{"formula": "Ta (Im-3m, bcc, dilute concentration, for D)", "source": "lab-measured", "diffusion prefactor D0 [cm²/s]": 0.00046}
{"formula": "Si (low dopant concentration, for He, 1223 to 1473 K)", "source": "lab-measured", "diffusion prefactor D0 [cm²/s]": 0.1}
{"formula": "Tl (P63/mmc, hcp, for Ag, along c, 388 to 493 K)", "source": "lab-measured", "diffusion prefactor D0 [cm²/s]": 0.027}
{"formula": "InAs (self-diffusion, for As)", "source": "lab-measured", "diffusion prefactor D0 [cm²/s]": 3e+07}
{"formula": "Au (for Au)", "source": "lab-measured", "diffusion prefactor D0 [cm²/s]": 0.2}
{"formula": "Fe (Im-3m, alpha and delta, measured at 773-1123 and 1683-1743 K, for N, 773 to 1743 K)", "source": "lab-measured", "diffusion prefactor D0 [cm²/s]": 0.0078}
{"formula": "NaAlSi3O8 (plagioclase, in air, for Rb, along perpendicular to [010])", "source": "lab-measured", "diffusion prefactor D0 [cm²/s]": 0.016}
{"formula": "Cu0.798Sn0.202 (polycrystal, for Cu, 897 to 1003 K)", "source": "lab-measured", "diffusion prefactor D0 [cm²/s]": 0.018}
{"formula": "Ge (for Zn)", "source": "lab-measured", "diffusion prefactor D0 [cm²/s]": 3.6}
{"formula": "Au (polycrystal, for Ni)", "source": "lab-measured", "diffusion prefactor D0 [cm²/s]": 0.3}
{"formula": "Ti (α, chemical diffusion, 0.14 at.% C to solubility limit, for C, 1009 to 1108 K)", "source": "lab-measured", "diffusion prefactor D0 [cm²/s]": 5.1}
{"formula": "Zr (polycrystal, β, for P, 1223 to 1473 K)", "source": "lab-measured", "diffusion prefactor D0 [cm²/s]": 0.33}
{"formula": "Ni (chemical diffusion, dilute solute, for C, 1123 to 1373 K)", "source": "lab-measured", "diffusion prefactor D0 [cm²/s]": 0.37}
{"formula": "SiO2 (amorphous, for He, 297 to 573 K)", "source": "lab-measured", "diffusion prefactor D0 [cm²/s]": 0.0003}
{"formula": "Fe0.725Co0.275 (for Co, 1333 to 1583 K)", "source": "lab-measured", "diffusion prefactor D0 [cm²/s]": 0.014}
{"formula": "Ni0.751Cr0.229W0.02 (for Fe, 1223 to 1523 K)", "source": "lab-measured", "diffusion prefactor D0 [cm²/s]": 160}
{"formula": "Mg2SiO4 (MgO buffered, for Mg, along [001], 1373 to 1623 K)", "source": "lab-measured", "diffusion prefactor D0 [cm²/s]": 4580}
{"formula": "TiO2 (slightly reduced, in 0.001-760 torr O2, for O, 983 to 1573 K)", "source": "lab-measured", "diffusion prefactor D0 [cm²/s]": 0.002}
{"formula": "Al (interdiffusion, 1.0 at.% Ag, for Ag, 773 to 868 K)", "source": "lab-measured", "diffusion prefactor D0 [cm²/s]": 0.3}
{"formula": "Si (intrinsic diffusion conditions, for Sb)", "source": "lab-measured", "diffusion prefactor D0 [cm²/s]": 5.6}
{"formula": "Fe0.9703Mn0.0297 (polycrystal, for Mn, 983 to 1573 K)", "source": "lab-measured", "diffusion prefactor D0 [cm²/s]": 0.0096}
{"formula": "Al (for Li, 803 to 923 K)", "source": "lab-measured", "diffusion prefactor D0 [cm²/s]": 0.35}
{"formula": "Si (low dopant concentration, below 1e18 cm-3, for P)", "source": "lab-measured", "diffusion prefactor D0 [cm²/s]": 3.9}
{"formula": "TlCl (for Cl, 543 to 693 K)", "source": "lab-measured", "diffusion prefactor D0 [cm²/s]": 0.031}
{"formula": "LiF (lattice diffusion, for F)", "source": "lab-measured", "diffusion prefactor D0 [cm²/s]": 64}
{"formula": "Ag0.833In0.167 (for Ag, 849 to 1001 K)", "source": "lab-measured", "diffusion prefactor D0 [cm²/s]": 0.18}
{"formula": "Al0.9980Si0.0020 (polycrystal, for Zn, 673 to 837 K)", "source": "lab-measured", "diffusion prefactor D0 [cm²/s]": 0.29}
{"formula": "Si (approximate value, for As)", "source": "lab-measured", "diffusion prefactor D0 [cm²/s]": 40}
{"formula": "Be (for Be)", "source": "lab-measured", "diffusion prefactor D0 [cm²/s]": 0.6}
{"formula": "Ni (fcc, monovacancy term of two-exponential fit, for Ni)", "source": "lab-measured", "diffusion prefactor D0 [cm²/s]": 0.92}
{"formula": "Si (effective diffusivity of interstitial, kick-out mechanism, highly dislocated Si, for Pt, 1223 to 1473 K)", "source": "lab-measured", "diffusion prefactor D0 [cm²/s]": 2.1}
{"formula": "Fe0.75V0.25 (α, chemical interdiffusion, for V, 1223 to 1523 K)", "source": "lab-measured", "diffusion prefactor D0 [cm²/s]": 0.63}